Experimental results

- Ba6ZnMn4O15 (R32): unit cell (lab-measured) a = 10.05 Å, c = 12.83 Å
- IRh4Sb12 (Im-3, filled skutterudite, high-pressure synthesis from elements, iodine filling up to 95%): unit cell (lab-measured) a = 9.3 Å
- PbSc0.5Ta0.5O3 (perovskite, cubic or pseudocubic cell): unit cell (lab-measured) a = 4.08 Å
- TlNb2O5F (Fd-3m, powder, pyrochlore-related, 298 K): unit cell (lab-measured) a = 10.49 Å
- Os3Th7 (P63mc, D10_2): unit cell (lab-measured) a = 10.02 Å, c = 6.285 Å
- Ce (α, fcc): unit cell (lab-measured) a = 4.85 Å
- Hg4GeS6 (low-temperature, monoclinic): unit cell (lab-measured) b = 7.127 Å
- Na0.95Ba0.05Ni0.025Nb0.975O3 (ceramic, orthorhombic perovskite, Pnma, nominal composition, 298 K): unit cell (lab-measured) a = 5.574 Å, b = 5.54 Å, c = 7.824 Å
- FeS (P63/mmc, α'', NiAs type): unit cell (lab-measured) a = 3.442 Å, c = 5.774 Å
- TmBa2Cu3O7 (orthorhombic): unit cell (lab-measured) a = 3.845 Å
- CaMgSiO4 (monticellite): unit cell (lab-measured) b = 6.37 Å, c = 4.815 Å
- LaSi (FeB type): unit cell (lab-measured) a = 8.404 Å, b = 4.01 Å, c = 6.059 Å